Experimental results

## Re5Si3 (298 K)
Experimental results
formation enthalpy: -37.6 kcal/mol

## PrO1.833 (298 K)
Experimental results
formation enthalpy: -227.6 kcal/mol